Measured properties

| composition | superconducting temperature [K], experimental |
|---|---|
| CeCu2Si2 (approximate value) | 0.65 |